Values from experiment

| composition | unit cell, measured |
|---|---|
| Al0.5Ga0.5N (film, tensile strained epilayer, 30% relaxed, MOCVD) | a = 3.19 Å, c = 5.05 Å |
| HfTaZrNbMoTiC6 (Fm-3m, powder, rock-salt, high-entropy solid solution, 0.28 wt% oxygen) | a = 4.47 Å |
| K0.72Mg0.32Nb0.71As1.02O5 (powder, KTP type) | a = 11.04 Å, b = 13.47 Å, c = 6.66 Å |
| PbTlCuAs2S5 (wallisite) | a = 8.98 Å, b = 7.76 Å, c = 7.98 Å |
| PuTe2 (pseudo-tetragonal) | a = 4.39 Å, c = 8.94 Å |
| Ca(Nd0.5Ta0.5)O3 (monoclinic) | a = 4.05 Å, b = 4.05 Å, c = 4.05 Å |
| SrB6 (cubic) | a = 4.2 Å |
| Cu(OH)Cl (I) | b = 6.67 Å |
| N (P63/mmc, β, below -210.00 C) | a = 4.05 Å, c = 6.6 Å |
| CoCl2(H2O)2 | a = 7.32 Å, b = 8.54 Å, c = 3.58 Å |
| Hf3As2 (anti-Sb2S3 type) | a = 10.44 Å, b = 3.65 Å, c = 10.15 Å |
| Ba3(B3O6)2 (R3c, β) | a = 12.53 Å |
| TeBr4 (monoclinic) | a = 17.9 Å, b = 10.89 Å, c = 15.93 Å |
| Mn2Ti (hP12) | a = 4.82 Å |
| KNbO3 (orthorhombic perovskite, Amm2 setting, 298 K) | a = 3.98 Å, b = 5.69 Å, c = 5.71 Å |
| C60 (powder, fcc, pristine) | a = 14.17 Å |